Measured properties

MgO (for Mg-O) was studied experimentally, and its bond length equals 2.12 Å.
NaBSi3O8 (reedmergnerite, mean over T1O tetrahedron, for B-O) was studied experimentally, and its bond length equals 1.465 Å.
As measured, S4N4HSnCl5(H2O) (P21/c, for Sn-O) is found to have a bond length of 2.19 Å.
SiO2 (P42/mnm, stishovite, for Si-O) was studied experimentally, and its bond length equals 1.78 Å.
As measured, Yb (Im-3m, β (bcc), high-temperature phase, stable above 1005 K, for Yb-Yb) is found to have a bond length of 3.85 Å.
CaGa2S4 (Fddd, orthorhombic, shortest Ca-S distance, Ca(2)-S(8), for Ca-S) was studied experimentally, and its bond length equals 2.966 Å.
As measured, Tl2PtCl6 (cubic, for Pt-Cl) is found to have a bond length of 2.29 Å.
IrAs3 (Im-3, skutterudite, longer edge of anion ring, for As-As, 298 K) was studied experimentally, and its bond length equals 2.54 Å.
As measured, S (Fddd, α (yellow), orthorhombic A17, for S-S, 298 K) is found to have a bond length of 2.04 Å.
CrI2 (equatorial, Jahn-Teller elongated octahedron, for Cr-I) was studied experimentally, and its bond length equals 2.74 Å.
As measured, Lu2SiO5 (C2/c, Ce-doped, mean of SiO4 tetrahedron, for Si-O, 298 K) is found to have a bond length of 1.6198 Å.
CaF2 (cubic, for Ca-F) was studied experimentally, and its bond length equals 2.366 Å.
EuNbO3 (Pm-3m, cubic perovskite, for Nb-O) was studied experimentally, and its bond length equals 2.014 Å.
VTe2 (CdX2 type (layered), for V-Te) was studied experimentally, and its bond length equals 2.67 Å.
As measured, Re (hP2, for Re-Re, 298 K) is found to have a bond length of 2.74 Å.
As measured, LiAlSiO4 (β-eucryptite, mean, tetrahedral Al2 site, for Al-O) is found to have a bond length of 1.713 Å.
As measured, W3V5O20 (C2/m, monoclinic, R-Nb2O5 type, shortest W-O, W(2) site, for W-O) is found to have a bond length of 1.65 Å.
As measured, Tl2Sn2S3 (shortest of four Sn-X bonds, for Sn-S) is found to have a bond length of 2.68 Å.
As measured, SiC (for Si-C) is found to have a bond length of 1.888 Å.
As measured, Na3Cr(OH)6Mo6O18(H2O)8 (P-1, average of 6 Cr-O bonds, for Cr-O) is found to have a bond length of 1.976 Å.
As measured, YB2C2 (P-42c, tetragonal, for Y-B) is found to have a bond length of 2.75 Å.
As measured, BeO (four-coordinate structure, for Be-O) is found to have a bond length of 1.65 Å.
As measured, LiF (Fm-3m, NaCl structure, half the experimental lattice constant, for Li-F) is found to have a bond length of 2.01 Å.
Ba(OH)2(H2O) (P21/m, γ (monoclinic), mean distance to 6 OH, for Ba-O) was studied experimentally, and its bond length equals 2.78 Å.
CaCuP2O7 (P21/c, for P-O) was studied experimentally, and its bond length equals 1.5 Å.
As measured, GeAsSe (Pnna, for As-As) is found to have a bond length of 2.45 Å.
SbBr3 (α, three closer neighbours, for Sb-Br) was studied experimentally, and its bond length equals 2.5 Å.
As measured, CsH3(SeO4)2 (mean Se-O to non-hydroxyl oxygen, H2SeO4 unit, for Se-O) is found to have a bond length of 1.588 Å.
XeF2(IF5) (I4/m, for Xe-F) was studied experimentally, and its bond length equals 2.009 Å.
MnCoSi0.99Al0.01 (Pnma, TiNiSi type, shortest Mn-Mn distance, for Mn-Mn, 298 K) was studied experimentally, and its bond length equals 3.07 Å.
As measured, Be3Al2Si6O18 (P6/mcc, beryl, mean of AlO6 octahedron, for Al-O) is found to have a bond length of 1.906 Å.
As measured, Ca(OH)2 (CdX2 type (layered), for Ca-O) is found to have a bond length of 2.369 Å.